When ThC0.78 (Fm-3m, B1 (NaCl)) is measured, the unit cell is a = 5.317 Å.